Values from experiment

Experiment gives Si (P6/mmm, hexagonal-primitive (Si-V), to Cmce structure (Si-VI), 298 K) a transition pressure of 38 GPa. Experiment gives ZnSe (F-43m, zincblende, to NaCl structure, on pressure increase, 298 K) a transition pressure of 13.5 GPa. Experiment gives Ba (II, to Ba III, 298 K) a transition pressure of 12 GPa. Experiments find that GaAs (F-43m, zincblende, to orthorhombic GaAs(II), equilibrium) has a transition pressure of 12 GPa.